Laboratory data

composition & method & electron mobility [cm²/(V s)] \\
\hline
SiC (F-43m, 3C, doping 1e16 cm-3) & experiment & 900 \\
SiC (film, polycrystalline plasma-CVD film, undoped n-type, approximate, Hall) & experiment & 10 \\
GaAs (3.6e+17 carriers per cm³, n-type, Te-doped, floating-zone, 300 K) & experiment & 4200 \\
InN (film, 4e+17 carriers per cm³, In-polar MBE epilayer, (102) XRD FWHM 950 arcsec, Hall) & experiment & 2150 \\
GaAs (300 K) & experiment & 8600 \\
GaAs (film, 1e+15 carriers per cm³, n-type, SnTe-doped MBE layer, 77 K) & experiment & 38000 \\
In2O3 (film, 2.7e+20 carriers per cm³, Sn-doped (ITO), as-deposited) & experiment & 54 \\
CdS (n-type, excess Cd, approximate, 298 K) & experiment & 200 \\
GaAs (film, 2e+18 carriers per cm³, n-type, epitaxial from gas phase, 300 K) & experiment & 1650 \\
GaAs (undoped semi-insulating, approximate best laboratory level) & experiment & 7000 \\
BaSnO3 (film, La-doped, approximate value, Hall, 298 K) & experiment & 67 \\
In0.013Ga0.987As (1e+07 carriers per cm³, semi-insulating, average of several samples, Hall, 298 K) & experiment & 6652 \\
Bi2Te3 (R-3m, in the basal plane, 293 K) & experiment & 1200 \\
InAs (7e+16 carriers per cm³, n-type, Hall constant -100 cm3/As, 298 K) & experiment & 24000 \\
Ga2O3 (film, 1.4e+19 carriers per cm³, Sn-doped, n-type) & experiment & 0.44 \\
ZnO (film, 3e+20 carriers per cm³, B-doped, 1.23 at.% B, pulsed laser deposited, 500 nm thick, Hall) & experiment & 47.2 \\